Going from K2Cu2Sn2Se6 to Cu2Se, the bandgap rises from 1.04 eV to 1.2 eV.